Table 4. Band gap of some solids
Material	$E_g$ (eV)
Mg3P2	1.6
CeMg2	0